{"formula": "Nb0.825Ge0.175 (Pm-3n, A15, arc-melted, off-stoichiometric, approximate value)", "source": "measured", "superconducting temperature [K]": 7}
{"formula": "Ba(Fe0.92Co0.08)2As2 (as grown, not annealed)", "source": "measured", "superconducting temperature [K]": 20}
{"formula": "YBa2Cu3O7 (ceramic, transition midpoint, unirradiated)", "source": "measured", "superconducting temperature [K]": 90.5}
{"formula": "AsPd2 (P-62m, high-temperature phase, C22)", "source": "measured", "superconducting temperature [K]": 1.7}
{"formula": "YBa2Cu3O7 (ceramic, layered perovskite, oxygen content slightly below 7)", "source": "measured", "superconducting temperature [K]": 90}
{"formula": "Nb3Al (Pm-3n, A15, onset of broad transition, filaments in reacted powder-metallurgy wire, probably off-stoichiometric)", "source": "measured", "superconducting temperature [K]": 16}
{"formula": "Mo3Os (Pm-3n, A15)", "source": "measured", "superconducting temperature [K]": 12.7}
{"formula": "Tl (zero magnetic field)", "source": "measured", "superconducting temperature [K]": 2.38}